{"formula": "Mg2SiO4 (γ, 298 K)", "source": "measured", "volume thermal expansion coefficient [10⁻⁶/K]": 19}
{"formula": "AlI3 (293 to 393 K)", "source": "measured", "volume thermal expansion coefficient [10⁻⁶/K]": 202}
{"formula": "Ca5(CrO4)3Cl (β, apatite, 973 to 1073 K)", "source": "measured", "volume thermal expansion coefficient [10⁻⁶/K]": 13}
{"formula": "Sn (298 K)", "source": "measured", "volume thermal expansion coefficient [10⁻⁶/K]": 60}